formula & method & unit cell \\
\hline
TiAu2 (I4/mmm, MoSi2 type) & experiment & a = 3.43 Å \\
V2N (hexagonal, N-rich limit) & experiment & a = 2.841 Å, c = 4.55 Å \\
BaSe (Fm-3m, rock salt) & experiment & a = 6.61 Å \\
Na2Ce(Si6O14OH)(H2O)1.5 (sazhinite-(Ce)) & experiment & a = 7.5 Å, b = 15.62 Å, c = 7.35 Å \\
V2O5 (shcherbinaite) & experiment & a = 4.35 Å, b = 11.53 Å, c = 3.57 Å \\
CuGaSe2 (I-42d, chalcopyrite) & experiment & a = 5.612 Å \\
Ag7.9Ge0.9P0.1S6 (orthorhombic) & experiment & a = 15.108 Å, b = 7.461 Å, c = 10.571 Å \\
YCo0.7Cu0.3 (I41/amd, MoB type) & experiment & a = 3.971 Å, c = 21.08 Å \\
MoBe2 (hexagonal) & experiment & a = 4.439 Å, c = 7.295 Å \\
Mn0.983Co1.017Si (TiNiSi type, 298 K) & experiment & a = 5.861 Å, b = 3.699 Å, c = 6.874 Å \\
CeP2O7 (powder, cubic) & experiment & a = 8.607 Å \\
Ge (diamond) & experiment & a = 5.657 Å \\
Pr4As3 (I-43d, anti-Th3P4 type) & experiment & a = 8.994 Å \\
Y(OH)3 (P63/m, hexagonal) & experiment & a = 6.27 Å, c = 3.55 Å \\
Sm2Fe16.5Ti0.5N3.2 (powder, nitrided 20 h at 500 C, nominal composition) & experiment & a = 8.768 Å, c = 12.736 Å \\
ZnWO4 (wolframite, 298 K) & experiment & a = 4.691 Å, b = 5.72 Å \\
Mn11Si19 (P-4c2, Nowotny chimney ladder) & experiment & a = 5.518 Å, c = 48.136 Å \\
Ba5Ta4O15 (Ba5Ta4O15 type) & experiment & a = 5.79 Å, c = 11.75 Å \\
Cd0.96Ce0.03Cr2Se4 (cubic) & experiment & a = 10.754 Å \\
AgInGeSe4 (orthorhombic) & experiment & c = 4.233 Å \\
Gd3Ni (Al3Ni (Fe3C) type, orthorhombic) & experiment & a = 6.95 Å, b = 9.68 Å, c = 6.36 Å \\
Fe3NiN (perovskite type) & experiment & a = 3.79 Å \\
KY(NH2)4 & experiment & a = 7.199 Å, b = 16.692 Å, c = 5.989 Å \\
Hg2I2 (tetragonal) & experiment & a = 4.92 Å, c = 11.61 Å \\
Li(VO)(PO4) (β) & experiment & a = 7.444 Å, b = 6.3 Å, c = 7.174 Å \\
NbB (CrB type) & experiment & a = 3.292 Å \\
Ag2MnGeTe4 (tetragonal) & experiment & a = 5.79 Å, c = 11.58 Å \\
EuC6 (P63/mmc, first-stage graphite intercalation compound) & experiment & a = 4.314 Å, c = 9.745 Å \\
Ni50.14Ti49.86 (Pm-3m, B2 austenite, 340 K) & experiment & a = 3.02 Å \\
La4CoS7 (tetragonal K2NiF4 type, subcell; superstructure has 4a) & experiment & a = 4.104 Å \\
CrSb (P63/mmc, NiAs type) & experiment & a = 4.14 Å, c = 5.51 Å \\
Al4(PO4)3(OH)3(H2O)9 (vantasselite) & experiment & a = 10.528 Å, b = 16.541 Å, c = 20.373 Å \\